Experimental results

formula & method & Young's modulus [GPa] \\
\hline
W2C (hexagonal) & experiment & 417 \\